Experiment gives Ge2Sb2Te5 (layered tetradymite-like, silver-saturated, extrapolated from 455-505 K, 298 K) a formation enthalpy of -96.16 kJ/mol.

Experiment gives PtBr3 a formation enthalpy of -129 kJ/mol.

Experiments find that Dy2Se3 has a formation enthalpy of -964 kJ/mol.

Experiments find that Ba(ClO4)2(H2O)3 (298 K) has a formation enthalpy of -1696 kJ/mol.

Experiments find that NaBr (298.15 K) has a formation enthalpy of -361.02 kJ/mol.

Experiments find that Cd(OH)2 (hexagonal, 298 K) has a formation enthalpy of -561 kJ/mol.

Experiments find that Sb2O4 (298 K) has a formation enthalpy of -895 kJ/mol.

Experiments find that SeO2 (298 K) has a formation enthalpy of -236.1 kJ/mol.

Experiment gives PuO2 (298 K) a formation enthalpy of -1050 kJ/mol.

Experiments find that CuGe3Se4 (298 K) has a formation enthalpy of -246 kJ/mol.

Experiment gives V2B3 (298 K) a formation enthalpy of -345.18 kJ/mol.

Experiment gives Mg2Al4Si5O18 (cordierite, 298 K) a formation enthalpy of -9166.5 kJ/mol.

Experiments find that Zn(OH)2 (298 K) has a formation enthalpy of -642 kJ/mol.

Experiments find that SrSO4 (Pnma, celestine, 298 K) has a formation enthalpy of -1459 kJ/mol.

Experiments find that ZrC0.93 (298.15 K) has a formation enthalpy of -196.6 kJ/mol.

Experiment gives NiSi2 (298 K) a formation enthalpy of -94.2 kJ/mol.

Experiment gives Ni3B (orthorhombic, 298 K) a formation enthalpy of -88.9 kJ/mol.

Experiments find that NiAl3 (298 K) has a formation enthalpy of -150.62 kJ/mol.

Experiment gives PuSb (298 K) a formation enthalpy of -150 kJ/mol.

Experiments find that BeI2 (tetragonal, 298 K) has a formation enthalpy of -188.7 kJ/mol.

Experiments find that CoS2 has a formation enthalpy of -142 kJ/mol.

Experiment gives HgS (black, 298.15 K) a formation enthalpy of -53.55 kJ/mol.

Experiments find that H3PO4 (298 K) has a formation enthalpy of -1277.8 kJ/mol.

Experiment gives Li5IO6 (298 K) a formation enthalpy of -2044 kJ/mol.